Task: give the experimental result for K2Au2Sn2S6 (tetragonal).
Answer: band gap 2.3 eV

Task: give the experimental result for Cu2BaGeS4 (trigonal).
Answer: band gap 2.47 eV

Task: give the experimental result for CdS (from conductivity slope or optical absorption edge, not stated which, 298 K).
Answer: band gap 2.42 eV

Task: give the experimental result for SiSe2.
Answer: band gap 2.4 eV